Reported measurements

compound, source, unit cell
PbAl3(PO4)2(OH)5(H2O) (plumbogummite), lab-measured, a = 7.033 Å
Zr0.988Hf0.012 (281.2 K), lab-measured, "a = 3.231 Å, c = 5.145 Å"